Measured properties

- ZrSiO4 (at 589 nm, zircon): birefringence (experimental) 0.053
- LiB3O5 (Pna21, at 1064 nm, n_b - n_a, approximate): birefringence (experimental) 0.04
- NaAlSiO4 (at 589 nm, nephelite): birefringence (experimental) 0.004
- LiNbO3 (at 589 nm, trigonal): birefringence (experimental) 0.09
- Al2PO4(OH)3 (at 589 nm, augelite): birefringence (experimental) 0.014
- CaCO3 (Pnma, at 589 nm, aragonite): birefringence (experimental) 0.15
- CaCO3 (R-3c, calcite, violet light): birefringence (experimental) 0.18
- As2O3 (P21/c, claudetite, greatest minus least index): birefringence (experimental) 0.14
- BaTiSi3O9 (P-6c2, benitoite, natural mineral): birefringence (experimental) 0.047
- PbCO3 (cerussite, natural gem mineral): birefringence (experimental) 0.27
- LaO(OH) (at 589 nm): birefringence (experimental) 0.006
- NaAlSi3O8 (at 589 nm, albite): birefringence (experimental) 0.009
- Cu2Cl(OH)3 (at 589 nm, paratacamite): birefringence (experimental) 0.005
- Be3Al2Si6O18 (beryl, natural aquamarine gemstone): birefringence (experimental) 0.006
- SiO2 (at 589 nm, β-quartz (low, trigonal)): birefringence (experimental) 0.0091
- SiO2 (at 589 nm, α-cristobalite, approximate value): birefringence (experimental) 0.003